Experimental results

By experiment, one obtains for ZnO (at 589 nm, hexagonal) a birefringence of 0.016. Measurements on Mg3Si2O5(OH)4 (at 589 nm, antigorite, maximum birefringence) yield a birefringence of 0.011. By experiment, one obtains for PbCrO4 (at 589 nm, crocoite) a birefringence of 0.35. Measurements on SiO2 (P42/mnm, at 589 nm, stishovite) yield a birefringence of 0.027. Measurements on SiO2 (at 8.5655e+06 nm, quartz, at 35 GHz) yield a birefringence of 0.047. Measurements on FeOOH (at 589 nm, lepidocrocite) yield a birefringence of 0.57. Measurements on CsB3O5 (P212121, at 532 nm) yield a birefringence of 0.0608. Measurements on MnZn2SiO4(OH)2 (at 589 nm, hodgkinsonite) yield a birefringence of 0.022. Measurements on ZrSiO4 (I41/amd, at 589 nm, zircon) yield a birefringence of 0.06. By experiment, one obtains for CaCO3 (R-3c, at 589 nm, calcite, maximum birefringence) a birefringence of 0.172. Measurements on Al2SiO5 (at 589 nm, kyanite) yield a birefringence of 0.011. Measurements on CaTiSiO5 (at 589 nm, titanite) yield a birefringence of 0.13. By experiment, one obtains for SiO2 (α-quartz (low temperature)) a birefringence of 0.009. By experiment, one obtains for CaCO3 (R-3c, calcite) a birefringence of 0.167. Measurements on Tl2Mn(SO4)2(H2O)6 (at 589 nm, monoclinic Tutton's salt) yield a birefringence of 0.0223. Measurements on Al2SiO5 (at 589 nm, kyanite) yield a birefringence of 0.012. Measurements on TiO2 (P42/mnm, at 589 nm, rutile) yield a birefringence of 0.28. By experiment, one obtains for TiO2 (I41/amd, at 589 nm, anatase, uniaxial negative) a birefringence of 0.073. By experiment, one obtains for Al2SiO4F2 (at 589 nm, topaz, pale pink gem, some OH for F) a birefringence of 0.008. Measurements on Mg2Al4Si5O18 (at 589 nm, cordierite) yield a birefringence of 0.008. By experiment, one obtains for BaTiO3 (at 546.1 nm, tetragonal) a birefringence of 0.072. Measurements on Cs2Fe(SeO4)2(H2O)6 (at 589 nm, monoclinic Tutton's salt) yield a birefringence of 0.0108. By experiment, one obtains for Ca(UO2)2(PO4)2(H2O)10 (at 589 nm, autunite) a birefringence of 0.024. Measurements on HgS (at 589 nm, cinnabar, mean value, natural mineral) yield a birefringence of 0.347.